[lab-measured] ZnS (cubic, 298 K): elastic constant C11 = 108 GPa
[lab-measured] In (adiabatic, 298 K): elastic constant C11 = 45 GPa